Experimental results

formula, source, unit cell
"NiP2 (NiP2 type, monoclinic)", experimental, a = 6.368 Å
NH4ClO2 (tetragonal), experimental, a = 6.343 Å
Sm0.4Yb0.6S (film), experimental, a = 5.74 Å
Pb5(AsO4)3Cl (mimetite), experimental, "a = 10.26 Å, c = 7.44 Å"
"Ag2MoO4 (Fd-3m, spinel (H1_1))", experimental, a = 9.312 Å
"Lu3Ru4Ge13 (Pm-3n, Pr3Rh4Sn13 type)", experimental, a = 8.912 Å
"SrFe0.95S0.05O3 (Pm-3m, powder, cubic perovskite, oxygen-deficient (3-delta, delta not given), reduced by heating in N2 to 950 C)", experimental, a = 3.926 Å
LaMnO3, experimental, "a = 5.537 Å, b = 5.743 Å, c = 7.695 Å"